Experimental results

[experimental] Au (298 K): standard entropy = 47 J/(mol K)
[experimental] LaBr3 (298 K): standard entropy = 178 J/(mol K)